Measurements on Mo2B5 yield a Knoop hardness of 23.5 GPa.
Measurements on Al6Si2O13 (ceramic, mullite, grain-growth annealed (M-80), load 0.98 N) yield a Knoop hardness of 12.2 GPa.
By experiment, one obtains for B4C (100 g load) a Knoop hardness of 27 GPa.
By experiment, one obtains for SiC (ceramic, 1.65 wt% Al additive, hot pressed 2100 C, mixed polytypes) a Knoop hardness of 19.2 GPa.
Measurements on MgO (500 gm load, approximate average over grain sizes, 298 K) yield a Knoop hardness of 8 GPa.
By experiment, one obtains for SiC (ceramic, 300 g load, mixed 4H/6H, powder with 0.98 wt% O, 3.12 g/cm3) a Knoop hardness of 23.9 GPa.
Measurements on SiC (ceramic) yield a Knoop hardness of 27.5 GPa.
Measurements on Si3N4 (ceramic, hot-pressed, 100 g load) yield a Knoop hardness of 19.1 GPa.
By experiment, one obtains for C (Fd-3m, (111) face, diamond, Type I, along [11-2]) a Knoop hardness of 61.7 GPa.
Measurements on C (Fd-3m, diamond) yield a Knoop hardness of 98.1 GPa.
Measurements on AlN (ceramic, hot pressed) yield a Knoop hardness of 13.5 GPa.
Measurements on SiC (ceramic, hot pressed 2000 C with 0.83 wt% Al additive, mostly 6H) yield a Knoop hardness of 19.9 GPa.
Measurements on CeB6 (polycrystal, load 980 mN) yield a Knoop hardness of 20.1 GPa.
Measurements on SiC (polycrystal, minimum versus grain size, 10 um grains, 1 kg load, 298 K) yield a Knoop hardness of 20 GPa.
Measurements on SiC (ceramic, 1000 g load, mixed 4H/6H, powder with 0.6 wt% O) yield a Knoop hardness of 21.63 GPa.
Measurements on B4C (ceramic, 4 kg load, monolithic pressure-densified) yield a Knoop hardness of 18.9 GPa.
Measurements on BN (F-43m, cubic, 100 g load, average) yield a Knoop hardness of 46 GPa.
By experiment, one obtains for Co (P63/mmc, hcp, minimum over indenter orientations and crystal faces) a Knoop hardness of 1.8 GPa.
Measurements on GaP (25 g load, varies by ±1550 MPa with indenter orientation) yield a Knoop hardness of 9.45 GPa.
Measurements on SiO2 (quartz, 100 g load) yield a Knoop hardness of 8 GPa.
Measurements on WSi2 (tetragonal) yield a Knoop hardness of 10.8 GPa.
By experiment, one obtains for AlN (1 kg load) a Knoop hardness of 12 GPa.
By experiment, one obtains for C (Fd-3m, (110) face, diamond, Australian diamond, along [1-10]) a Knoop hardness of 95.1 GPa.
By experiment, one obtains for TiC a Knoop hardness of 28 GPa.